| formula | bond length [Å], experimental |
|---|---|
| NdBa2Cu3O6.85 (Pmmm, orthorhombic, Cu(2)-O(2), in CuO2 sheet along b, for Cu-O) | 1.974 |